Experimental results

## Cu (Fm-3m, fcc, isothermal)
Experimental results
bulk modulus: 137.4 GPa

## Nb (Im-3m, bcc, adiabatic, 293 K)
Experimental results
bulk modulus: 168 GPa

## Zr3N4 (cubic)
Experimental results
bulk modulus: 219 GPa

## Mn3Al2Si3O12 (powder, spessartine, isothermal)
Experimental results
bulk modulus: 171.8 GPa

## SiC (moissonite)
Experimental results
bulk modulus: 227 GPa

## FeAl (isothermal, 298 K)
Experimental results
bulk modulus: 138 GPa

## RbBr (80 K)
Experimental results
bulk modulus: 15.6 GPa

## Si (Fm-3m, fcc, high-pressure phase, extrapolated to zero pressure)
Experimental results
bulk modulus: 82 GPa